In the laboratory, BaFeF5 (tetragonal, calculated from X-ray cell) shows a density of 4.5 g/cm³.
In the laboratory, Na6Si2Te6 (monoclinic, directly measured) shows a density of 3.7 g/cm³.
According to lab measurements, CoPtBr6(H2O)12 (trigonal) has a density of 2.8 g/cm³.
According to lab measurements, P (white, given as specific gravity) has a density of 1.8 g/cm³.